Experimental results

Experiment gives C (graphite) a vacancy formation energy of 7 eV. Experiments find that Au (monovacancy, formation entropy assumed 1.5k) has a vacancy formation energy of 1 eV.